composition	density (measured) [kg/m³]
Cu0.58Ni0.42 (273 K)	8920
NaHSO4(H2O) (298 K)	2100